Reported measurements

CoF2 (P42/mnm, rutile, isotropic Hill average from single-crystal elastic constants, 298 K) by measurement -> transverse speed of sound 2.9 km/s
SiO2 (quartz) by measurement -> transverse speed of sound 4.2 km/s
HgTe (along [100], 290 K) by measurement -> transverse speed of sound 1.6 km/s
Li (quasi-isotropic, 298 K) by measurement -> transverse speed of sound 2.5 km/s
GaAs (along [100]) by measurement -> transverse speed of sound 3.3 km/s
B4C (ceramic, hot-pressed, 99.5% dense) by measurement -> transverse speed of sound 8.7 km/s
MgAl2O4 (Fd-3m, spinel, natural ordered spinel, isotropic average from single-crystal elastic constants, 723 K) by measurement -> transverse speed of sound 5.4 km/s
SiO2 (quartz, isotropic polycrystalline average) by measurement -> transverse speed of sound 4.2 km/s
Cu (along [111], 293 K) by measurement -> transverse speed of sound 2.1 km/s
H2O (ice, isotropic medium value, 257 K) by measurement -> transverse speed of sound 1.8 km/s
KMnF3 (polycrystal, perovskite structure) by measurement -> transverse speed of sound 3.1 km/s
Gd3Ga5O12 (garnet, Hill average of single-crystal constants, adiabatic, 298 K) by measurement -> transverse speed of sound 3.5 km/s